Values from experiment

[lab-measured] GdB66 (YB66 type, optical absorption, 300 K): optical gap = 0.73 eV
[lab-measured] YbSe (Fm-3m, optical absorption): optical gap = 1.5 eV
[lab-measured] ZnS (film, direct, mixed cubic and hexagonal phases): optical gap = 3.65 eV
[lab-measured] NiP2 (298 K): optical gap = 0.73 eV
[lab-measured] In2S3 (film, direct, undoped, Tauc plot, 298 K): optical gap = 2.05 eV
[lab-measured] CuAlS2 (300 K): optical gap = 3.49 eV
[lab-measured] BaTiO3 (P4mm, tetragonal perovskite, light polarized perpendicular to c, in the basal plane, 298 K): optical gap = 3.27 eV
[lab-measured] Zn0.94Fe0.06O (direct, UV-vis absorption): optical gap = 2.86 eV